Reported measurements

According to lab measurements, Pt (99.999% pure, 1500 K) has a thermal conductivity of 0.82 W/(cm K). According to lab measurements, Si (solid near melting point) has a thermal conductivity of 0.22 W/(cm K). According to lab measurements, As2Te3 (lattice part, 300 K) has a thermal conductivity of 0.025 W/(cm K). According to lab measurements, Zn (along c, 330 K) has a thermal conductivity of 1 W/(cm K). According to lab measurements, AlN has a thermal conductivity of 3.4 W/(cm K). According to lab measurements, S (orthorhombic, along c, 92 K) has a thermal conductivity of 0.0054 W/(cm K). In the laboratory, CuInS2 (I-42d, chalcopyrite) shows a thermal conductivity of 0.037 W/(cm K). In the laboratory, Cd (purity at least 99.9%, 1 K) shows a thermal conductivity of 49 W/(cm K). According to lab measurements, BeO (P63mc, wurtzite, 298 K) has a thermal conductivity of 3.7 W/(cm K).